- GaP (low temperature): static permittivity (measured) 10.75
- CdGeAs2 (along c, 300 K): static permittivity (measured) 15.4
- Mg0.95Co0.05TiO3 (film, at 10 GHz, maximum obtained, RF sputtered): static permittivity (measured) 17.3
- Ba2NaNb5O15 (along b): static permittivity (measured) 228
- Pb0.92La0.08Zr0.4Ti0.6O3 (ceramic): static permittivity (measured) 980
- Co4Nb2O9 (ceramic, at microwave frequency): static permittivity (measured) 11
- Li2GeO3 (along Z): static permittivity (measured) 12.1
- NaNO2 (unclamped, along a): static permittivity (measured) 7.4
- CdSe: static permittivity (measured) 9.2
- Si (at 10 GHz, resistivity 1e3 ohm cm): static permittivity (measured) 11.7
- (Ba0.96Sr0.04)4.2Sm9.2Ti18O54 (ceramic, at microwave frequency): static permittivity (measured) 80.6
- Mg4Nb1.9375V0.0625O9 (ceramic, at microwave frequency): static permittivity (measured) 11.6
- MnNb2O6 (at 5 to 500 kHz, along a, 298 K): static permittivity (measured) 17.4
- Mg(NH4)2(SO4)2(H2O)6 (along a): static permittivity (measured) 8.54
- KH2AsO4 (tetragonal, point group -42m, unclamped, in the basal plane): static permittivity (measured) 54
- LiH3(SeO3)2 (tensor component 33, along x3 axis, 298 K): static permittivity (measured) 46
- Ba3MnTa2O9 (ceramic, at microwave frequency): static permittivity (measured) 27
- Bi6Zn2Ta4O21 (ceramic, β-BZT, microwave sintered): static permittivity (measured) 60
- Ba4La2Ti3Nb2O18 (ceramic, at microwave frequencies): static permittivity (measured) 55.1
- LiTaO3 (clamped (constant strain), along c, 298 K): static permittivity (measured) 46.2
- CaCO3 (calcite, along c): static permittivity (measured) 8.29
- PbHfO3 (at 100 kHz, 300 K): static permittivity (measured) 390
- MoS2 (2H, along c): static permittivity (measured) 6.28
- PbTiO3 (ceramic, at 10 kHz, pellet sintered at 1100 C, powder from oxalate pyrolysis, 298 K): static permittivity (measured) 196
- Si3N4 (amorphous, film, approximate, gate dielectric): static permittivity (measured) 7.5
- TiO2 (film, film from alkoxide hydrolysis): static permittivity (measured) 80
- CaTiO3 (ceramic, microwave frequency): static permittivity (measured) 180
- PbZr0.53Ti0.47O3 (film, perovskite, sol-gel film 0.5 um thick, annealed at 600 C): static permittivity (measured) 425
- Y2O3 (cubic): static permittivity (measured) 15
- Zr0.91Sn0.09TiO4 (ceramic, at 8.7 GHz): static permittivity (measured) 38.6
- CoO (Fm-3m, NaCl type): static permittivity (measured) 10
- TeO2 (tetragonal, constant stress, along c): static permittivity (measured) 24.7